Measured properties

Experiment gives SiO2 (amorphous, at 129166 nm) a refractive index of 1.9626. Experiments find that K2Pt(CNS)6 (at 589 nm, in the basal plane) has a refractive index of 1.89. Experiment gives Na4BeAlSi4O12Cl (at 589 nm, beryllosodalite, cubic) a refractive index of 1.495. Experiment gives ZrO2 (film, at 260 nm, monoclinic, polycrystalline film, average index) a refractive index of 2.255. Experiment gives CaAl2Si3O10(H2O)3 (at 589 nm, scolecite, natural crystal, Brazil, least principal value) a refractive index of 1.512. Experiment gives (NH2OH)2H2GeF6(H2O)2 (at 589 nm, monoclinic, greatest principal value) a refractive index of 1.443. Experiments find that Pt (at 729 nm) has a refractive index of 2.63. Experiment gives HgS (at 11000 nm, in the basal plane) a refractive index of 2.6. Experiments find that Si3N4 (amorphous, film, LPCVD) has a refractive index of 2.01. Experiment gives AgAlSe2 (I-42d, chalcopyrite) a refractive index of 2.47. Experiments find that InAs (at 413 nm, 298 K) has a refractive index of 3.331. Experiment gives SiO2 (at 589 nm, high quartz (α-quartz in source's naming), high-temperature form, in the basal plane) a refractive index of 1.533. Experiments find that Sr (at 578 nm, in vacuum) has a refractive index of 0.61. Experiment gives KBr (at 25100 nm) a refractive index of 1.463. Experiment gives Si (at 632.8 nm, top layer over buried nitride, N-implanted and annealed at 1300 C, 298 K) a refractive index of 3.89. Experiments find that LiF (at 2700 nm) has a refractive index of 1.37. Experiments find that ZnS (at 4000 nm, multispectral grade) has a refractive index of 2.25. Experiment gives TiO2 (Pbca, at 579 nm, brookite, greatest principal value, 298 K) a refractive index of 2.7091. Experiment gives Ca2MgSi2O7 (P-421m, at 589 nm, åkermanite, synthetic, along c) a refractive index of 1.64. Experiments find that C (Fd-3m, at 760 nm, diamond, 289 K) has a refractive index of 2.4024. Experiments find that K2SO4 (Pnma, at 589 nm, arcanite, least principal value) has a refractive index of 1.4935. Experiments find that LiNbO3 (at 633 nm, along 35° y) has a refractive index of 2.2. Experiment gives Cs2Cd(SO4)2(H2O)6 (at 589 nm, least principal value, 298 K) a refractive index of 1.498. Experiments find that Pb3O4 (powder, at 671 nm, about 95% pure, weakly birefringent) has a refractive index of 2.42.